Values from experiment

composition & method & defect level above the valence band [eV] \\
\hline
GaAs (for Cu) & experiment & 0.24 \\
In0.53Ga0.47As (deep level attributed to Fe, for Fe) & experiment & 0.37 \\